Measured properties

- Cu (300 K): volume thermal expansion coefficient (measured) 50.4 10⁻⁶/K
- CsBr: volume thermal expansion coefficient (measured) 138 10⁻⁶/K
- NaAlSi3O8 (albite, unit-cell expansion, mean over range, 297 to 1023 K): volume thermal expansion coefficient (measured) 29 10⁻⁶/K
- (NH4)2HPO4 (82 to 290 K): volume thermal expansion coefficient (measured) 160 10⁻⁶/K
- H2O (ice I, 93 to 113 K): volume thermal expansion coefficient (measured) 51 10⁻⁶/K
- Al2SiO5 (Pnnm, andalusite, constant up to 1000 °C): volume thermal expansion coefficient (measured) 25.5 10⁻⁶/K
- CaCO3 (R-3c, calcite, 298 K): volume thermal expansion coefficient (measured) 16.52 10⁻⁶/K
- Mg2SiO4 (Pnma, olivine, 300 to 1673 K): volume thermal expansion coefficient (measured) 37.52 10⁻⁶/K
- H2SO4(H2O) (195 to 273 K): volume thermal expansion coefficient (measured) 120 10⁻⁶/K
- Tl (solid near melting point): volume thermal expansion coefficient (measured) 124 10⁻⁶/K
- TlCdF3 (Pm-3m, perovskite (cubic), 298 K): volume thermal expansion coefficient (measured) 48.9 10⁻⁶/K